Reported measurements

[measured] Cr (473 K): resistivity = 20 μΩ cm
[measured] Mo (Im-3m, bcc): resistivity = 5.26 μΩ cm
[measured] C (graphite, pyrolytic graphite/HOPG, in the basal plane): resistivity = 20 μΩ cm
[measured] Cd (P63/mmc, polycrystal, hcp, 295 K): resistivity = 7.4 μΩ cm
[measured] Pd (Fm-3m, fcc, 273 K): resistivity = 9.77 μΩ cm
[measured] Cu (bulk): resistivity = 1.77 μΩ cm
[measured] Ag0.397Pd0.603 (40 wt% Ag, 300 K): resistivity = 42.2 μΩ cm
[measured] Pb (293 K): resistivity = 20.5 μΩ cm
[measured] Co2Cr0.6Fe0.4Al (Pm-3m, film, B2, epitaxial (001) on MgO): resistivity = 195 μΩ cm
[measured] Ni (film, electrodeposited, cobalt-free chloride bath, as deposited, 293 K): resistivity = 7.71 μΩ cm
[measured] Al71Pd20Re9 (icosahedral quasicrystal, electrical conductivity, 298 K): resistivity = 2220 μΩ cm
[measured] Rh (residual resistivity subtracted, 1750 K): resistivity = 40.9 μΩ cm
[measured] Po (conductivity, 298 K): resistivity = 41.7 μΩ cm
[measured] Np (α, 310 K): resistivity = 116.4 μΩ cm
[measured] TiSi2 (maximum in resistivity curve, 1473 K): resistivity = 135 μΩ cm
[measured] Au (electrical conductivity, 293 K): resistivity = 2.1 μΩ cm
[measured] W (electrical conductivity, 293 K): resistivity = 5.56 μΩ cm
[measured] Sb (printed as conductivity, 273 K): resistivity = 35.7 μΩ cm
[measured] Nb (373 K): resistivity = 17 μΩ cm
[measured] Ru (film, thin film, plasma-enhanced ALD at 270 C with NH3): resistivity = 12 μΩ cm
[measured] Cd (P63/mmc, along c, 293 K): resistivity = 8.24 μΩ cm
[measured] Sb (273 K): resistivity = 43 μΩ cm
[measured] Au (near room temperature, 298 K): resistivity = 2.35 μΩ cm
[measured] Pb2Ru2O6.5 (ceramic, pyrochlore, electrical conductivity, solid-state synthesis, 300 K): resistivity = 469.9 μΩ cm